Measured properties

Ge (Fd-3m, at 12000 nm, diamond) | measured | refractive index 4.002
AlPO4 (P3121, at 589 nm, berlinite, synthetic, in the basal plane) | measured | refractive index 1.524
CoCO3 (at 589 nm, along c, 298 K) | measured | refractive index 1.6
AsI3 (R-3, at 656 nm, D0_5, trigonal, along c) | measured | refractive index 2.23
CsGa(SO4)2(H2O)12 (at 656.3 nm, alum) | measured | refractive index 1.4624
CaAl2Si7O18(H2O)6 (at 589 nm, heulandite, mean of the principal indices) | measured | refractive index 1.5
CsLa(SO4)2(H2O)4 (P21/c, at 665 nm, middle principal value) | measured | refractive index 1.54
LiF (at 3500 nm) | measured | refractive index 1.36
NaNi4(CO3)3(OH)3(H2O)3 (P63, at 589 nm, kambaldaite, in the basal plane) | measured | refractive index 1.65
Al2SiO5 (at 589 nm, kyanite (disthene), least principal value) | measured | refractive index 1.7171
CaSO4(H2O)2 (at 589 nm, least principal value, 298 K) | measured | refractive index 1.521
CsTiOAsO4 (at 633 nm, middle principal value) | measured | refractive index 1.8947
CaSO4 (anhydrite, vibration parallel to y-axis, least principal value) | measured | refractive index 1.569
Na0.784Ca0.216Al1.216Si2.784O8 (at 589 nm, plagioclase (oligoclase), low temperature modification, middle principal value) | measured | refractive index 1.5431
NaF (at 3000 nm) | measured | refractive index 1.31
Nb2O5 (film, sputtered film, middle of transparent range) | measured | refractive index 2.2
KH2PO4 (at 200 nm, along c, 298 K) | measured | refractive index 1.5639
GaP | measured | refractive index 3.32
MgSO4(H2O)7 (epsomite, mean of principal indices) | measured | refractive index 1.45
Ca2.88Na0.99K0.26Al6.81Si11.15O36(H2O)17.40 (levyne, in the basal plane) | measured | refractive index 1.497
NiO0.37F1.26 (orthorhombic, approximate value) | measured | refractive index 1.654
AgInSe2 (at 10000 nm, in the basal plane) | measured | refractive index 2.6251
AlO(OH) (at 589 nm, mean index; made by steam hydration of Al2O3; neither diaspore nor boehmite) | measured | refractive index 1.65
CdS (at 625 nm, hexagonal, along c) | measured | refractive index 2.478
BaSO4 (at 589 nm, barite, greatest principal value) | measured | refractive index 1.648
Zn2SiO4 (at 589 nm, willemite, single listed value) | measured | refractive index 1.69
ThSiO4 (I41/amd, thorite, in the basal plane) | measured | refractive index 1.823
SiO2 (amorphous, film, at 550 nm, coating material, approximate wavelength (visible)) | measured | refractive index 1.46
Na4SnBe2(Si3O9)2(H2O)2 (C2/c, at 589 nm, sorensenite, middle principal value) | measured | refractive index 1.581
Al4(OH)3(PO4)3(H2O)9 (at 589 nm, greatest principal value) | measured | refractive index 1.578
Na2BaTi2(Si2O7)2 (Ima2, at 589 nm, batisite, middle principal value) | measured | refractive index 1.732
CaAl3(PO3OH)(SiO3OH)(OH)6 (R-3m, at 589 nm, viséite, optically isotropic massive material) | measured | refractive index 1.53